formula, source, thermal conductivity [W/(m K)]
"BeO (ceramic, 2173 K)", measured, 15.1
"Ba7.93Ga17.13Si28.72 (1.1e+21 carriers per cm³, type I clathrate, total, 298 K)", measured, 1.95
"C (graphite, pyrolytic graphite, parallel to layers, in the basal plane, 600 K)", measured, 892
"Y (along c, 150 K)", measured, 25
"Pt (commercial purity, 273 K)", measured, 71
Ni (303.2 K), measured, 82.8
Rb (200 K), measured, 59
UO2 (297 K), measured, 9.17
"AlN (P63mc, ceramic, wurtzite, translucent, >99.5% purity, 373 K)", measured, 130
Yb (293 K), measured, 35
"Al2O3 (ceramic, alumina, 298 K)", measured, 30
Zn (103 K), measured, 124